| composition | Curie temperature [K], measured |
|---|---|
| Fe2TiO4 (spinel) | 142 |